Laboratory data

When K2Ce(NO3)5(H2O)2 (at 400.5 nm, least principal value) is measured, the refractive index is 1.5. When KCa4(Si4O10)2F(H2O)8 (at 589 nm, apophyllite, natural mineral) is measured, the refractive index is 1.5. Researchers measured LiYF4 (n_infinity, electronic long-wavelength limit, along c) and found that its refractive index is 1.5. Researchers measured SiO2 (amorphous, at 302.15 nm, 299 K) and found that its refractive index is 1.5. When NaMg3Cr6(BO3)3Si6O18(OH)4 (at 589 nm, chromdravite (tourmaline), along c) is measured, the refractive index is 1.8. When Mg1.64Fe1.36(PO4)2(OH)0.15(H2O)7.85 (C2/m, at 589 nm, baricite, middle principal value) is measured, the refractive index is 1.6. Researchers measured Te (film, approximate, non-dispersive region beyond 7 um, evaporated film) and found that its refractive index is 5. When CsBr is measured, the refractive index is 1.7. When TiO2 (I41/amd, powder, anatase, white pigment, average index) is measured, the refractive index is 2.5. When CaF2 (Fm-3m, at 589 nm, fluorite, relative to air, 293 K) is measured, the refractive index is 1.4. Researchers measured ZnS (at 589.3 nm, 300 K) and found that its refractive index is 2.4. Researchers measured Sc2O3 (film, at 260 nm, polycrystalline film) and found that its refractive index is 2.3. Researchers measured TiO2 (I41/amd, at 589 nm, anatase, in the basal plane, 423 K) and found that its refractive index is 2.6. When GeO2 (at 589 nm, cation coordination 6, mean if anisotropic) is measured, the refractive index is 2. Researchers measured KNO3 (at 589 nm, least principal value) and found that its refractive index is 1.3. When SiO2 (amorphous, at 213.86 nm, 293 K) is measured, the refractive index is 1.5. Researchers measured Ca4Al2O6Cl2(H2O)10 (at 589 nm, hexagonal, along c) and found that its refractive index is 1.5. When NaCl (visible) is measured, the refractive index is 1.5. When Na2Sr3Zr(CO3)6(H2O)3 (at 589 nm, weloganite, middle principal value) is measured, the refractive index is 1.6. Researchers measured Mg6Fe(CO3)(OH)13(H2O)4 (P63/mmc, at 589 nm, brugnatellite, in the basal plane) and found that its refractive index is 1.5. Researchers measured KAlSi3O8 (at 589 nm, orthoclase, yellow variety, greatest principal value) and found that its refractive index is 1.5. Researchers measured KOCN (I4/mcm, at 589 nm, tetragonal, in the basal plane) and found that its refractive index is 1.6. Researchers measured GaP (F-43m, at 10000 nm, zincblende) and found that its refractive index is 2.9. Researchers measured CaF2 (visible) and found that its refractive index is 1.4.